Measured properties

Researchers measured Bi2Pt and found that its superconducting temperature is 0.16 K.